Measured properties

[experimental] Sr2YbTaO6 (ceramic, microwave frequency): static permittivity = 26
[experimental] ZnO (P63mc, wurtzite, constant stress, along c): static permittivity = 10.9
[experimental] Nd(MgGaAl10)O19 (hexagonal): static permittivity = 14.9
[experimental] SiO2 (amorphous, 298 K): static permittivity = 3.9
[experimental] Si (cubic, 298 K): static permittivity = 11.7
[experimental] GaAs (approximate): static permittivity = 12.5
[experimental] SrAl0.5Nb0.5O3 (ceramic, microwave frequency, sintered at 1600 C for 24 h): static permittivity = 31
[experimental] MgNb2O6 (at 5 to 500 kHz, along c, 298 K): static permittivity = 32.4
[experimental] Pb0.905La0.095(Zr0.65Ti0.35)0.97625O3 (ceramic): static permittivity = 5500
[experimental] CuNb2O6 (ceramic, at 7.4 GHz): static permittivity = 17.1
[experimental] Bi2Te3 (R-3m, along c): static permittivity = 75
[experimental] Ni(NH4)2(SO4)2(H2O)6 (second principal value, monoclinic crystal): static permittivity = 5.38
[experimental] ZnTe (zincblende): static permittivity = 9.7
[experimental] Al2O3 (298 K): static permittivity = 10.6
[experimental] CaMg(CO3)2 (dolomite, at radio frequency, in the basal plane): static permittivity = 7.53
[experimental] InSb: static permittivity = 16.5